Measured properties

Experiments find that SiO2 (at 405 nm, quartz) has a refractive index of 1.5571.
Experiments find that ZnS (at 4000 nm) has a refractive index of 2.251.
Experiments find that SrCrO4 (powder, middle principal value) has a refractive index of 1.92.
Experiment gives MnSiO3 (at 589 nm, rhodonite, natural iron-poor mineral, middle principal value) a refractive index of 1.73.